Laboratory data

- Zn(IO3)2 (I, to phase II, probably isostructural): transition pressure (experimental) 3.6 GPa
- Gd (R-3m, hR9-Sm type, to hP4-La type, 298 K): transition pressure (experimental) 6.5 GPa
- TlNO3 (II, to phase III, 367.7 K): transition pressure (experimental) 0.295 GPa
- ThS (Fm-3m, NaCl type, to CsCl type (coordination 6 to 8)): transition pressure (experimental) 20 GPa
- ZnAl2Se4 (I-4, defect chalcopyrite, to disordered NaCl type, on compression): transition pressure (experimental) 10.6 GPa
- Na (tI19.3, to transparent insulating hP4 structure, approximate, 298 K): transition pressure (experimental) 200 GPa
- NaClO4 (I, to phase II, 423 K): transition pressure (experimental) 2.7753 GPa
- Am (Am-III, to Am-IV, approximate): transition pressure (experimental) 16 GPa